Reported measurements

AgBiS2 (matildite) | measured | density 6.9 g/cm³
Sr4NaSb3O12 (cubic) | measured | density 5.52 g/cm³